Q: What defect level below the conduction band has been measured for Si (for O)?
A: 0.15 eV.

Q: What defect level below the conduction band has been measured for Si (donor, for Mg)?
A: 0.103 eV.

Q: What defect level below the conduction band has been measured for Si (E-center, neutron irradiated, for vacancy-phosphorus complex)?
A: 0.42 eV.

Task: give the experimental result for GaP (ground state, below X-point minima, low temperature (well below 100 K), for Cr).
Answer: defect level below the conduction band 1.2 eV

Q: What defect level below the conduction band has been measured for Si (donor, substitutional, ion-implanted, annealed 500 C, for As)?
A: 0.05 eV.

Q: What defect level below the conduction band has been measured for Si (substitutional, deep level, for Au)?
A: 0.55 eV.

Task: give the experimental result for GaAs (deep native donor, approximate value, for EL2 (As antisite or antisite complex)).
Answer: defect level below the conduction band 0.78 eV

Q: What defect level below the conduction band has been measured for Ga2O3 (C2/m, β, Mg-doped insulating crystal, for Fe)?
A: 0.8 eV.

Q: What defect level below the conduction band has been measured for Si (electron trap, electron-irradiated n-type, for vacancy-phosphorus complex (E center))?
A: 0.44 eV.

Q: What defect level below the conduction band has been measured for Si (donor 0/+, interstitial Mn paired with B, for Mn-B pair)?
A: 0.55 eV.

Q: What defect level below the conduction band has been measured for GaP (first acceptor, substitutional, for Cr)?
A: 1.2 eV.

Q: What defect level below the conduction band has been measured for AlN (donor, two-electron DX level, approximate, for Si)?
A: 0.14 eV.

Task: give the experimental result for SiC (P63mc, film, 4H, donor, assigned to Si site, for N).
Answer: defect level below the conduction band 0.1 eV

Q: What defect level below the conduction band has been measured for Si (for Ba)?
A: 0.32 eV.

Q: What defect level below the conduction band has been measured for Si (labelled D (electron trap), implanted impurity, for Ir)?
A: 0.5 eV.

Q: What defect level below the conduction band has been measured for Si (for Re)?
A: 0.3 eV.

Task: give the experimental result for SiC (P63mc, 4H, donor, for Ti).
Answer: defect level below the conduction band 0.13 eV

Task: give the experimental result for Si (n-type, after slow cooling, for Mn cluster).
Answer: defect level below the conduction band 0.21 eV

Task: give the experimental result for GaN (donor, extended-defect behaviour, likely linked to dislocations, for N vacancy).
Answer: defect level below the conduction band 0.25 eV

Task: give the experimental result for SrAl2O4 (3+ ground state, optical photoionization threshold, approximate, for Ce).
Answer: defect level below the conduction band 3.8 eV

Task: give the experimental result for GaN (Si-related deep trap, for Si).
Answer: defect level below the conduction band 0.4 eV

Task: give the experimental result for GaAs (deep donor, EL2, As on Ga site, for As antisite).
Answer: defect level below the conduction band 0.77 eV

Q: What defect level below the conduction band has been measured for Si (donor level, interstitial hydrogen, for H)?
A: 0.16 eV.

Task: give the experimental result for GaN (attributed to substitutional C, for C).
Answer: defect level below the conduction band 2.58 eV